Experiments find that GdFe10Cr2 (I4/mmm, ThMn12 type) has a unit cell of a = 8.515 Å, c = 4.766 Å. Experiments find that Na3.8Sn0.9P0.1S3.9Cl0.1 (tetragonal) has a unit cell of a = 13.804 Å, c = 27.44 Å. Experiment gives Ba2In1.5Co0.5O5 (Pm-3m, powder, cubic perovskite) a unit cell of a = 4.228 Å. Experiment gives Zn3As2 (tetragonal) a unit cell of a = 8.333 Å, c = 11.784 Å. Experiment gives Al7N5O3 (21R) a unit cell of c = 57.374 Å. Experiment gives Zn0.94V0.06O (powder, wurtzite) a unit cell of c = 5.197 Å. Experiments find that Mg (P63/mmc, hcp, along c) has a unit cell of c = 5.2 Å. Experiments find that Pu (fcc, phase stable below 750 K transition) has a unit cell of a = 4.637 Å. Experiment gives Cs2MoCl6 (Fm-3m, powder, K2PtCl6 type) a unit cell of a = 10.27 Å. Experiment gives RbAlGe3O8 (I4/m, powder, hollandite) a unit cell of a = 9.78 Å, c = 2.86 Å. Experiment gives Tl (Im-3m, bcc (W type), phase stable above 230 C) a unit cell of a = 3.879 Å. Experiments find that Mg3Gd (Fm-3m, β1 fcc, precipitate in Mg alloy) has a unit cell of a = 7.3 Å.